Values from experiment

In the laboratory, YFe4P12 (Im-3, filled skutterudite) shows a unit cell of a = 7.789 Å. In the laboratory, TaH0.89 (orthorhombic, gamma 89.2 deg, 298 K) shows a unit cell of a = 4.718 Å, b = 4.768 Å, c = 3.421 Å. According to lab measurements, CaBe0.75Si1.25 (P6/mmm, AlB2 type) has a unit cell of a = 3.94 Å, c = 4.38 Å. In the laboratory, FeWO4 (ferberite) shows a unit cell of a = 4.71 Å, b = 5.7 Å, c = 4.94 Å. According to lab measurements, Mg6Fe2(CO3)(OH)16(H2O)4 (pyroaurite) has a unit cell of a = 6.219 Å, c = 46.83 Å. According to lab measurements, Fe7Ta6 (R-3m, Fe7W6 type) has a unit cell of a = 4.911 Å, c = 26.98 Å. According to lab measurements, Nb3Al (Pm-3n, A15, pressed powder fired in helium) has a unit cell of a = 5.187 Å. According to lab measurements, RbTmO2 (R-3m, α-NaFeO2 type) has a unit cell of a = 3.44 Å, c = 19.4 Å. In the laboratory, CeCo4B (P6/mmm, CeCo4B type, 298 K) shows a unit cell of c = 6.944 Å. In the laboratory, Kr (Fm-3m, fcc, 82 K) shows a unit cell of a = 5.69 Å. According to lab measurements, Ba2Nb15O32 (R-3) has a unit cell of a = 7.777 Å, c = 35.518 Å. In the laboratory, MnO2 (P42/mnm, pyrolusite, natural mineral from Java) shows a unit cell of a = 4.418 Å.